Experimental results

Measurements on Cu2CdSiS4 (low-temperature, orthorhombic) yield a unit cell of c = 6.26 Å.
Measurements on ZrHg (CuAu type) yield a unit cell of a = 3.15 Å, c = 4.17 Å.
Measurements on CaMg(CO3)2 (R-3, dolomite) yield a unit cell of a = 4.81 Å, c = 16.01 Å.
Measurements on TmFeO3 (Pbnm setting) yield a unit cell of a = 5.25 Å, b = 5.58 Å, c = 7.58 Å.
By experiment, one obtains for Hg3AsS4Br (hexagonal) a unit cell of a = 7.43 Å, c = 9.36 Å.
Measurements on CdGaF5(H2O)7 (triclinic) yield a unit cell of a = 5.95 Å, b = 9.36 Å, c = 10.03 Å.
Measurements on MoP (P-6m2, WC type) yield a unit cell of a = 3.23 Å, c = 3.2 Å.
By experiment, one obtains for Zr5Sb3Ni (P63/mcm, Hf5Sn3Cu type) a unit cell of a = 8.53 Å, c = 5.77 Å.
Measurements on CuBe (CsCl type) yield a unit cell of a = 2.69 Å.
By experiment, one obtains for SrFe0.95S0.05O3 (Pm-3m, powder, cubic perovskite, oxygen-deficient (3-delta, delta not given), prepared in air, some carbonate present) a unit cell of a = 3.88 Å.
Measurements on Ca2Ce3(CO3)5F3 (roentgenite) yield a unit cell of a = 7.13 Å.
By experiment, one obtains for HgIn2Te4 (I-4, defect chalcopyrite, structure assignment uncertain, 298 K) a unit cell of a = 6.19 Å, c = 12.37 Å.
By experiment, one obtains for NaSc(SeO3)2 a unit cell of a = 12.79 Å, b = 5.46 Å, c = 8.14 Å.
By experiment, one obtains for AlN (hexagonal, 291 K) a unit cell of a = 3.11 Å, c = 4.98 Å.
Measurements on NdCo4B4 (298 K) yield a unit cell of c = 3.79 Å.
By experiment, one obtains for Ni10P3Sn5 (Ni10P3Sn5 type, triclinic, annealed at 700 °C, in Ni-P-Sn multiphase sample) a unit cell of b = 8.42 Å.
By experiment, one obtains for NaMg3Al6(BO3)3Si6O18(OH)4 (R3m, dravite) a unit cell of a = 15.93 Å, c = 7.2 Å.
Measurements on Zr (P63/mmc, α, hcp, phase stable below 840 C) yield a unit cell of a = 3.23 Å, c = 5.15 Å.
Measurements on NpAl3 yield a unit cell of a = 4.26 Å.
By experiment, one obtains for K2HfF6 a unit cell of a = 6.59 Å, b = 11.48 Å, c = 6.91 Å.
By experiment, one obtains for CaAlF5 (jakobssonite) a unit cell of a = 8.63 Å, b = 6.36 Å, c = 7.25 Å.
Measurements on K(NH4)5Zn4Sn5S17 (tetragonal) yield a unit cell of a = 13.85 Å, c = 10.07 Å.
Measurements on CsHgCl3 (tetragonal perovskite type) yield a unit cell of a = 5.44 Å.
By experiment, one obtains for Ce2S3 (I-43d, Th3P4 type) a unit cell of a = 8.62 Å.
By experiment, one obtains for HfN (powder, cF8, made by milling Hf in nitrogen) a unit cell of a = 4.53 Å.
Measurements on CaTh(PO4)2(H2O) (P6222, brockite, natural mineral, minor rare earths and carbonate) yield a unit cell of a = 6.98 Å, c = 6.4 Å.
By experiment, one obtains for La0.67Ba0.22Sr0.11Mn0.7Fe0.3O3 (powder, orthorhombic perovskite, 298 K) a unit cell of a = 5.5 Å, b = 7.8 Å, c = 5.54 Å.
By experiment, one obtains for Zn0.97Ti0.03O (P63mc, powder, wurtzite, nominal composition, Zn2TiO4 second phase reported in samples) a unit cell of c = 5.22 Å.
Measurements on EuBa2Cu3O7 (orthorhombic 123) yield a unit cell of c = 11.65 Å.
Measurements on LiMnO4(H2O)3 (H4_18 type) yield a unit cell of a = 7.8 Å, c = 5.4 Å.
Measurements on ZrO2 (powder, monoclinic) yield a unit cell of a = 5.15 Å, b = 5.21 Å, c = 5.31 Å.
By experiment, one obtains for (H5O2)Fe(H2O)2(SO4)2 (rhomboclase) a unit cell of a = 9.72 Å, b = 18.33 Å, c = 5.42 Å.